Measured properties

composition & method & defect level below the conduction band [eV] \\
\hline
Si (Ti-related level, for Ti) & experiment & 0.27 \\
Si (for Sn) & experiment & 0.17 \\
Si (amorphous, film, donor, hydrogenated amorphous silicon (a-Si:H), for P) & experiment & 0.2 \\
Si (for Co) & experiment & 0.63 \\
Si (donor, ground state, for P) & experiment & 0.045 \\
GaAs (donor, for Se) & experiment & 0.00597 \\
SiC (P63mc, film, 4H, acceptor, cubic Si site, n-type epilayer, for Ti) & experiment & 0.21 \\
Ge (donor, second of two levels, for Te) & experiment & 0.3 \\
Si (substitutional, double acceptor, -/2- transition, thermal activation energy, for Cu) & experiment & 0.167 \\
Si (donor, substitutional on Si site, for P) & experiment & 0.045 \\
Ge (donor, for Co, 300 K) & experiment & 0.58 \\
Si (acceptor, atomic configuration uncertain, for Pt) & experiment & 0.28 \\
Si (double donor, (0/+), formed at 450 C, for oxygen thermal donor) & experiment & 0.07 \\
CdTe (donor, heat treated under high Cd pressure, for Cd interstitial) & experiment & 0.022 \\
CdTe (donor, singly ionised centre, for Te vacancy) & experiment & 0.023 \\
GaP (donor, for Te, 4 K) & experiment & 0.0875 \\
InP (deep acceptor, Fe3+ on In site, for Fe) & experiment & 0.63 \\
Si (interstitial, -/0 transition, emission activation energy, for B) & experiment & 0.45 \\
Si (doubly negative charge state, n-type epitaxial, for divacancy) & experiment & 0.22 \\
In0.05Ga0.95As (film, thermal emission activation energy, n-type MBE layer, for EL2 defect) & experiment & 0.796 \\
Si (donor, substitutional, doped from melt, for P) & experiment & 0.044 \\
InP (Fe2+ (3d6) electron trap on In site, thermal emission activation energy, n-type, for Fe) & experiment & 0.63 \\
GaN (deep level, for Si) & experiment & 0.59 \\
SiC (4H, EH6/7 centre, for carbon vacancy) & experiment & 1.48 \\